formula & method & transverse speed of sound [km/s] \\
\hline
Be (isotropic medium value, 298 K) & experiment & 8.74 \\
Na0.71Ca0.29Al1.29Si2.71O8 (plagioclase, displacement along [010], along [100]) & experiment & 3.6 \\
MgO (Fm-3m, periclase, isotropic average from single-crystal data, 298 K) & experiment & 6.041 \\
Fe2O3 (R-3c, polycrystal, hematite, 298 K) & experiment & 4.163 \\
BaTiO3 (density 5.5 g/cm3) & experiment & 3.03 \\
NaCl (polarised along [1-10], along [110], 293 K) & experiment & 2.9 \\
Cu (polarised along [1-10], along [110], 293 K) & experiment & 1.62 \\
RbMnF3 (Pm-3m, cubic perovskite, isotropic Hill average of measured single-crystal elastic constants, 300 K) & experiment & 2.811 \\